Laboratory data

Al2O3 (R-3c, α (corundum), 573 K) by measurement -> thermal conductivity 19.7 W/(m K)
AlSb (p-type, 250 K) by measurement -> thermal conductivity 69 W/(m K)
CaMgSiO4 (monticellite, 298 K) by measurement -> thermal conductivity 3.18 W/(m K)
Ti2AlN (211 MAX phase, lattice part, sample b, 298 K) by measurement -> thermal conductivity 11 W/(m K)
Au0.703Cu0.297 (composition converted from weight %, 273.15 K) by measurement -> thermal conductivity 55.8 W/(m K)
CoSb2.85Te0.15 (polycrystal, skutterudite, SHS-PAS sintered, with nanopores, 298 K) by measurement -> thermal conductivity 4.8 W/(m K)
BeO (293 K) by measurement -> thermal conductivity 302 W/(m K)
Sn (commercially pure, at 60% of melting temperature) by measurement -> thermal conductivity 68 W/(m K)
Ta (bcc, 298 K) by measurement -> thermal conductivity 54 W/(m K)
TiO2 (typical value, 273.2 K) by measurement -> thermal conductivity 8.9 W/(m K)
Ge30P16Te8 (Pm-3n, type I clathrate, 300 K) by measurement -> thermal conductivity 0.86 W/(m K)
Pt (99.85% Pt, 298 K) by measurement -> thermal conductivity 69.2 W/(m K)